compound	isomer shift (lab-measured) [mm/s]
Fe3O4 (powder, magnetite, A site, against alpha-Fe at room temperature; magnetite crystallised in quenched slag, for Fe, 298 K)	0.27
Fe2(SO4)3 (monoclinic, relative to α-iron foil, Fe(1) site, for Fe, 16.1 K)	0.56
Ta (dilute 57Fe impurity in host metal, relative to metallic iron, for Fe, 298 K)	0.022
Fe5C2 (χ, against α-Fe; site with smallest field, for Fe, 298 K)	0.17
YSr2Cu2.8Fe0.2O7 (relative to alpha-Fe; doublet III, octahedral Fe on Cu(1) site; oxygen content nominal, for Fe, 298 K)	0.14
Fe4(Fe(CN)6)3 (Turnbull's blue, high-spin Fe3+ site, relative to iron metal at room temperature, for Fe, 77 K)	0.49
Fe3B (powder, tetragonal, against alpha-Fe; site 3 (21.2 T); component in ball-milled powder mixture, for Fe, 298 K)	0.09
Fe4N (γ', against α-iron; corner Fe site, for Fe, 298 K)	0.24
SnI4 (129I, relative to ZnTe source, for I, 80 K)	0.43
Dy2FeSbO7 (Fd-3m, powder, pyrochlore, relative to alpha-Fe, for Fe, 298 K)	0.38
Eu1.5Y0.5PdSi3 (against SmF3 source, R2 site, for Eu, 2 K)	-9.9
Ba2SnS4 (relative to BaSnO3 source at room temperature, for Sn, 77 K)	1.29
FeTi (film, relative to metallic iron, for Fe)	-0.12
AuCl3 (relative to Au/Pt source at 4.2 K, for Au, 4.2 K)	0.57
Fe4(Fe(CN)6)3 (Turnbull's blue, low-spin Fe(II) site, relative to Fe metal, for Fe, 77 K)	-0.07
CsI (relative to BaAl4, corrected for zero-point motion, for Cs, 4.2 K)	-0.247
NH4SnCl3(H2O) (relative to BaSnO3 source at room temperature, for Sn, 80 K)	3.48
(Mg0.93Fe0.07)3Si2O5(OH)4 (chrysotile, against Fe metal; octahedral Fe2+, for Fe, 298 K)	1.14
Fe0.832Mn0.168 (polycrystal, ε, relative to α-Fe at 298 K, for Fe, 298 K)	-0.14
FeN0.098 (Fm-3m, austenite, vs alpha-Fe at room temperature; Fe with two N neighbours (random-model fit), for Fe)	0.2
(NH4)2SnBr6 (relative to BaSnO3 source, for Sn, 80 K)	0.8
FeC0.076 (Fm-3m, austenite, vs alpha-Fe at room temperature; Fe with no near C neighbours (ordered-model fit), for Fe)	-0.1
Ni0.99Au0.01 (relative to pure Au metal, for Au, 16 K)	5
Fe(OH)2 (against metallic Fe, for Fe, 298 K)	1.18